Reported measurements

- CuSO4(H2O)5 (water-sulfate bond with O...O 2.75 A, for O-H): bond length (measured) 0.97 Å
- K2MnCl6 (Fm-3m, K2PtCl6 type, for Mn-Cl): bond length (measured) 2.3 Å